Experimental results

composition & method & density [g/cm³] \\
\hline
GeBi4Te7 (trigonal, calculated from X-ray cell) & experiment & 7.638 \\
La0.77B6 (metal-deficient limit of homogeneity range) & experiment & 3.98 \\
SiO2 (α-cristobalite (high-temperature form, cubic), 773 K) & experiment & 2.2 \\
Sn4SI6 (monoclinic, directly measured density) & experiment & 5.31 \\
Co(NH3)5Cl3 (given as specific gravity) & experiment & 1.819 \\
K4Fe(CN)6(H2O)3 & experiment & 1.89 \\
SiO2 (polycrystal, α-quartz) & experiment & 2.645 \\
Te (P3121, hexagonal) & experiment & 6.25 \\
ZnSO4 & experiment & 3.8 \\
TiO2 (P42/mnm, rutile, 273 K) & experiment & 4.261 \\
Bi2Te3 & experiment & 7.86 \\
Na (cubic, 293 K) & experiment & 0.968 \\
Pd77.5Cu6Si16.5 (amorphous) & experiment & 10.52 \\
Pt0.826Rh0.174 (Pt-10 wt% Rh alloy) & experiment & 19.97 \\
GeSe4 (amorphous, 293 K) & experiment & 4.372 \\
CsSbSe2 (P21/c) & experiment & 4.92 \\
ThS2 & experiment & 7.3 \\
Cd2Nb2O7 (cubic, 298 K) & experiment & 6.28 \\
Sn (298 K) & experiment & 7.3 \\
Ag (initial density of shock samples) & experiment & 10.49 \\
C (graphite, compact synthetic graphite) & experiment & 2.25 \\
BaZn0.5Re0.5O3 (perovskite, from unit-cell volume) & experiment & 7.757 \\
Fe2O3 (maghemite (γ)) & experiment & 4.87 \\
ZnCl2 (P42/nmc, β, calculated from lattice parameters) & experiment & 3.09 \\
Mg(H2O)6(N5)2(H2O)4 (205 K) & experiment & 1.437 \\
HBO2 (orthorhombic) & experiment & 1.784 \\
Na2MoO4(H2O)2 (Pbca, 298 K) & experiment & 2.51 \\
CsGa(SeO4)2(H2O)12 & experiment & 2.342 \\
MnSiO3 (rhodonite, specific gravity of mineral) & experiment & 3.5 \\
ZrO2 (cubic) & experiment & 6.27 \\
CoAl (Pm-3m, B2) & experiment & 6.14 \\
UO2CO3(H2O) (blatonite, from X-ray cell) & experiment & 4.02 \\